Researchers measured Zn (P63/mmc, hcp, Γ3+ mode, 80 K) and found that its highest zone-centre phonon is 4.57 THz.